{"formula": "Si (deep acceptor, gamma-irradiated float-zone Si, for phosphorus-two vacancy complex)", "source": "measured", "defect level above the valence band [eV]": 0.35}
{"formula": "Si (donor, for Co)", "source": "measured", "defect level above the valence band [eV]": 0.4}